Measured properties

composition & method & bond length [Å] \\
\hline
Gd2SiO5 (X1, monoclinic, shortest, Gd1 site (nine-coordinated), for Gd-O) & experiment & 2.272 \\
Ag2O (cuprite, for Ag-O) & experiment & 2.05 \\
Ru(SO3H)2(NH3)4 (P21/c, to N(2), for Ru-N) & experiment & 2.142 \\
Cu2O (Pn-3m, cuprite, for Cu-O) & experiment & 1.85 \\
Ba2YCu3O6.8 (Y-O(3), for Y-O, 298 K) & experiment & 2.389 \\
Fe (Im-3m, bcc, for Fe-Fe, 298 K) & experiment & 2.482 \\
Fe2Al4Si2O10(OH)4 (C2/c, chloritoid, for Fe-O) & experiment & 2.22 \\
Hg0.75Re0.25Sr2Ca2Cu3O8 (Hg-1223, Cu2-O in plane, vacuum annealed, for Cu-O) & experiment & 1.914 \\
Pt(NH3)4PtCl4 (for Pt-Cl) & experiment & 2.34 \\
Nd0.8Sr0.2Mn0.8Co0.2O3 (Pnma, powder, orthorhombic perovskite, mixed Mn/Co site to O1, sol-gel sample, for Mn-O) & experiment & 1.95 \\
NbC (Fm-3m, NaCl type, for Nb-C) & experiment & 2.23 \\
Fe3(PO4)2(H2O)4 (mean over PO4 tetrahedra, for P-O, 298 K) & experiment & 1.542 \\
BaFe12O19 (M-type hexaferrite, Fe 4f1 site to O4, for Fe-O) & experiment & 1.894 \\
HgNi (P4/mmm, AuCu (L1_0) type, for Hg-Ni) & experiment & 2.63 \\
AgNbO3 (approximate, shortest Ag-O bonds, for Ag-O) & experiment & 2.43 \\
Ba2YCu3O6.8 (Ba-O(1), for Ba-O, 298 K) & experiment & 2.747 \\
Se (amorphous, for Se-Se) & experiment & 2.33 \\
NaCrSi2O6 (ureyite, clinopyroxene, longest of three Cr-O distances (2x), for Cr-O) & experiment & 2.038 \\
Ba1.14Mo8O16 (triclinic, Mo(1)-Mo(2), regular clusters, for Mo-Mo) & experiment & 2.616 \\
NH4HgCl3 (for Hg-Cl) & experiment & 2.34 \\
CuWO3F2 (P21/m, shorter of two Cu-F distances, for Cu-F) & experiment & 1.96 \\
TiO (Fm-3m, NaCl type, metal-metal distance, 16% vacancies, for Ti-Ti) & experiment & 2.956 \\
CsF (Fm-3m, rock-salt, for Cs-F) & experiment & 3.015 \\
Al (for Al-Al) & experiment & 2.86 \\